Reported measurements

GaAs (approximate, disorder-activated mode, laser-mixed contact sample, 298 K) | experimental | zone-centre TO phonon 269 cm⁻¹
BaF2 (Fm-3m, fluorite, 298 K) | experimental | zone-centre TO phonon 189 cm⁻¹
CsCl | experimental | zone-centre TO phonon 95.6 cm⁻¹
AgBr (298 K) | experimental | zone-centre TO phonon 79.6 cm⁻¹
PbTe (1.2 K) | experimental | zone-centre TO phonon 18 cm⁻¹
Hg0.91Mn0.09Te (main lattice oscillator of several, 192 K) | experimental | zone-centre TO phonon 118 cm⁻¹
LiBr (Fm-3m, film, NaCl structure, 90 K) | experimental | zone-centre TO phonon 183.5 cm⁻¹
SiC (3C) | experimental | zone-centre TO phonon 796 cm⁻¹
TlBr (table mostly at 300 K) | experimental | zone-centre TO phonon 43 cm⁻¹
NaI (Fm-3m, film, NaCl structure, 90 K) | experimental | zone-centre TO phonon 121.5 cm⁻¹
SiC (F-43m, film, 3C, layer on Si substrate, measured at void, minor 6H present) | experimental | zone-centre TO phonon 794.4 cm⁻¹
EuSe (Fm-3m, cubic, 300 K) | experimental | zone-centre TO phonon 127.8 cm⁻¹
CdTe (F-43m, zincblende) | experimental | zone-centre TO phonon 144 cm⁻¹
CdS (P63mc, wurtzite, E1, in the basal plane) | experimental | zone-centre TO phonon 242 cm⁻¹
BeO (P63mc, wurtzite, A1) | experimental | zone-centre TO phonon 684 cm⁻¹
CsBr (Pm-3m, CsCl structure, 80 K) | experimental | zone-centre TO phonon 76 cm⁻¹